Values from experiment

CuInSe2 (bulk value, approximate) | measured | band gap 1.04 eV